[experimental] Ba0.5Sr0.5TiO3 (film, approximate, microwave frequencies, low-distortion epitaxial film on (001) MgO): static permittivity = 500
[experimental] Al2O3 (R-3c, sapphire, at 10 GHz, in the basal plane, 1073 K): static permittivity = 10.4
[experimental] TlNO3 (at 75 cm wavelength (400 MHz)): static permittivity = 16.5
[experimental] Sr0.5Ba0.5Nb2O6 (constant stress (unclamped), along c): static permittivity = 400
[experimental] NH4H2PO4 (along c): static permittivity = 15.8
[experimental] HfO2 (film, solution-processed, polycrystalline, low density, annealed at 500 C): static permittivity = 11.8
[experimental] Pr(Ti0.5W0.5)O4 (ceramic, at 6.53 GHz): static permittivity = 20.3
[experimental] Nb2O5 (at 1 kHz): static permittivity = 280
[experimental] BaTi4O9 (ceramic, microwave frequency): static permittivity = 37
[experimental] Al2O3 (R-3c, α (sapphire), at 1 MHz, along c, 298 K): static permittivity = 11.54
[experimental] KNbO3 (mm2, eps22, unclamped, along b): static permittivity = 985
[experimental] Pb0.5Ca0.5Na0.25Nb0.75O3 (ceramic, at 3.7 GHz): static permittivity = 79
[experimental] CdSnP2 (I-42d, chalcopyrite): static permittivity = 11.8
[experimental] SiO2 (298 K): static permittivity = 4
[experimental] LiGaO2 (along Z): static permittivity = 8.5
[experimental] LiIO3 (effective value for high-frequency thickness-mode transducer, in the basal plane): static permittivity = 8
[experimental] HgSe (10 kHz to 1 MHz, 298 K): static permittivity = 25.6
[experimental] SiO2 (amorphous, fused quartz, up to 1 MHz, 293 K): static permittivity = 3.7
[experimental] BaTiO3 (4mm, constant stress, in the basal plane): static permittivity = 2920
[experimental] VO2 (monoclinic, semiconducting phase, below the metal-semiconductor transition, along perpendicular to a): static permittivity = 40.6
[experimental] CuCl (nantokite, unclamped): static permittivity = 9.2
[experimental] SiO2 (quartz): static permittivity = 4.54
[experimental] Na0.5Bi0.5TiO3 (film, rhombohedral, at 1 kHz, PLD film on Pt/TiO2/SiO2/Si, 298 K): static permittivity = 1500
[experimental] Bi2O3 (powder, at 10 GHz, extrapolated from powder-resin mixtures with Lichtenecker's law, density corrected): static permittivity = 43
[experimental] (Sr0.1Ba0.9)(Ti0.1Zn0.3Ta0.6)O3 (ceramic, at 7 GHz): static permittivity = 33.7
[experimental] Al2O3 (ceramic, at 1 MHz, 99.5% pure): static permittivity = 9.9
[experimental] BaTiO3 (clamped, along poling axis): static permittivity = 1260
[experimental] NaCl (film, evaporated film, at 100 Hz after aging in vacuum): static permittivity = 5.1
[experimental] KBr (at 2 MHz, 298 K): static permittivity = 4.8
[experimental] PCl5 (296 K): static permittivity = 4.23
[experimental] Ba2La3Ti3NbO15 (ceramic, microwave frequency): static permittivity = 42.8
[experimental] LiF (cubic): static permittivity = 9